formula, source, unit cell
DyFeO3 (Pbnm setting), experimental, "a = 5.3 Å, b = 5.6 Å, c = 7.62 Å"
Na8Ge4Se10 (triclinic), experimental, "a = 7.07 Å, b = 8.1 Å, c = 10.66 Å"
"Ni5P2 (powder, LT, Ni5P2 type, 298 K)", experimental, a = 6.61 Å
"Si (Si-VIII (tetragonal), metastable, after very fast decompression)", experimental, "a = 8.63 Å, c = 7.5 Å"
"Sr3Si6O3N8 (powder, monoclinic, approximate composition SrSi2ON8/3)", experimental, "a = 11.32 Å, b = 14.11 Å, c = 7.74 Å"
CaB2O4 (calciborite), experimental, "a = 8.38 Å, b = 13.81 Å, c = 5 Å"
"HoKP4O12 (monoclinic, PrNH4P4O12 type)", experimental, "a = 7.8 Å, b = 12.31 Å, c = 10.51 Å"
"OsSi2 (film, β, nanocrystalline sputtered film on Si, annealed)", experimental, "a = 10.2 Å, b = 8.25 Å"